NiS2 (vaesite, second configuration, appearing below 30 K, for Ni) by measurement -> ordered moment 0.6 μB
HoFeO3 (Pnma, for Fe, 43 K) by measurement -> ordered moment 4.6 μB
K2MnF4 (tetragonal, for Mn) by measurement -> ordered moment 4.5 μB
DyOOH (P21/m, monoclinic, for Dy, 4.2 K) by measurement -> ordered moment 9.4 μB
CrPO4 (β, CrVO4 type, for Cr) by measurement -> ordered moment 2.5 μB
CrCl3 (P3112, for Cr, 4.2 K) by measurement -> ordered moment 2.8 μB
MnFe2O4 (Fd-3m, spinel, tetrahedral A site, for Mn, 4.2 K) by measurement -> ordered moment 4.6 μB
YFe10V2 (I4/mmm, ThMn12 type, 8f site, for Fe, 4.2 K) by measurement -> ordered moment 1.5 μB
CeSb (for Ce, 4.2 K) by measurement -> ordered moment 2.1 μB
Mn4N (corner site, for Mn) by measurement -> ordered moment 3.9 μB
CrAs (Pnma, MnP type, double-helical magnetic order, for Cr) by measurement -> ordered moment 1.7 μB
MnBi (P63/mmc, NiAs type, for Mn) by measurement -> ordered moment 4 μB
YBa2Cu2.97Fe0.03O6.2 (saturation, M2 site (Cu2 planes), site average with Fe, for Cu) by measurement -> ordered moment 0.45 μB
CrPt3 (Pm-3m, Cu3Au (L1_2) type, antiparallel to Cr moment, for Pt, 298 K) by measurement -> ordered moment 0.27 μB
FeRh (Pm-3m, CsCl type, for Fe) by measurement -> ordered moment 3 μB
Mn3Sn (approximate, non-collinear 120 degree order, for Mn) by measurement -> ordered moment 3 μB
HoMnO3 (P63cm, hexagonal, for Mn, 4.2 K) by measurement -> ordered moment 3.5 μB
CeRu2Si1.9Ge0.1 (sinusoidally modulated structure, for Ce, along c) by measurement -> ordered moment 0.35 μB
FeSO4 (Cmcm, CrVO4 type, for Fe) by measurement -> ordered moment 4.1 μB
Pr3Co11B4 (P6/mmm, 3g site, uncertainty 0.2, for Co, 2 K) by measurement -> ordered moment 0.2 μB
DyCrO3 (Pnma, for Dy, 1.5 K) by measurement -> ordered moment 9.6 μB
La2CuO4 (low temperature, for Cu) by measurement -> ordered moment 0.55 μB
Ni3Mn (ordered alloy, approximate, for Mn) by measurement -> ordered moment 3.2 μB
CoS2 (Pa-3, pyrite type, for Co) by measurement -> ordered moment 0.9 μB